Values from experiment

Ta (thermionic) was studied experimentally, and its work function equals 4.25 eV.
As measured, Ag is found to have a work function of 4.46 eV.
Cr (surface abraded in Ar, relative to Hg taken as 4.52 eV, 298 K) was studied experimentally, and its work function equals 4.38 eV.
As measured, Al (polycrystal) is found to have a work function of 4.08 eV.
As measured, Pr2O3 (apparent (Richardson) work function) is found to have a work function of 1.9 eV.
Fe ((100) face, bcc) was studied experimentally, and its work function equals 4.68 eV.
ThB6 (thermionic) was studied experimentally, and its work function equals 2.9 eV.
As measured, Pt (face-centered cubic) is found to have a work function of 5.27 eV.
Sn (value at 0 K) was studied experimentally, and its work function equals 4.4 eV.
As measured, Ta (polycrystal) is found to have a work function of 4.23 eV.
LaB6 (polycrystal, thermionic emission, depends on surface stoichiometry) was studied experimentally, and its work function equals 2.67 eV.
As measured, Fe (average of many determinations) is found to have a work function of 4.31 eV.